| composition | thermal conductivity [W/(m K)], measured |
|---|---|
| BeO (ceramic, pore-free) | 208.8 |
| Pb (pure, 103 K) | 38.9 |
| Y3Al5O12 (ceramic, 1.1% Nd-doped, transparent ceramic, 293 K) | 10.4 |
| Pt (773.15 K) | 79.084 |